Laboratory data

Q: What density has been measured for Mg4Si6O15(OH)2(H2O)6 (Pnna, sepiolite, calculated from X-ray cell)?
A: 2.25 g/cm³.

Q: What density has been measured for V2C?
A: 5.665 g/cm³.

Q: What density has been measured for CuInS2 (roquesite, given as specific gravity)?
A: 4.8 g/cm³.

Q: What density has been measured for DyBO3 (L-DyBO3 (vaterite-type, L-YBO3 structure))?
A: 6.68 g/cm³.